Reported measurements

Pt | experimental | Debye temperature 236 K
Cu (for T near half the Debye temperature, calorimetric) | experimental | Debye temperature 310 K
NbC0.479 (calorimetric) | experimental | Debye temperature 464 K
Sn (Fd-3m, gray, calorimetric) | experimental | Debye temperature 210 K
Na (from low-temperature T^3 heat capacity, calorimetric) | experimental | Debye temperature 158 K
Zn (limit as T approaches 0 K) | experimental | Debye temperature 327 K
Ti2AlN (211 MAX phase, calorimetric) | experimental | Debye temperature 692 K
Bi2Te3 (0 K) | experimental | Debye temperature 165 K
Cr (at T about half the Debye temperature, calorimetric) | experimental | Debye temperature 405 K
W (calorimetric) | experimental | Debye temperature 380 K
Si (cubic, 300 K) | experimental | Debye temperature 648 K
Bi (from liquid-helium-range heat capacity, calorimetric) | experimental | Debye temperature 119 K